Values from experiment

compound & method & refractive index \\
\hline
Ca3Fe2(SiO4)3 (Ia-3d, at 589 nm, andradite) & experiment & 1.9 \\
MgF2 (approximate, infrared) & experiment & 1.4 \\
RbClO4 (at 486 nm, orthorhombic, middle principal value) & experiment & 1.5 \\
NH4Cr(SO4)2(H2O)12 (at 656 nm, alum, 280 to 287 K) & experiment & 1.5 \\
As10Ge30S60 (amorphous, film, at 632.8 nm, before light exposure, film under 100 nm thick) & experiment & 2.3 \\
ZnS (at 625 nm, α, along c, 298 K) & experiment & 2.4 \\
TiO2 (P42/mnm, at 632.8 nm, rutile, along c) & experiment & 2.9 \\
Si (at 250 nm) & experiment & 1.6 \\
Cr (at 668 nm, polished bulk mirror) & experiment & 3.3 \\
TiO2 (P42/mnm, film, at 330 nm, rutile, polycrystalline film) & experiment & 4 \\
(NH4)2HPO4 (at 589 nm, monoclinic, anisotropic crystal) & experiment & 1.5 \\
Hg2Br2 (β, tetragonal, in the basal plane) & experiment & 2.1 \\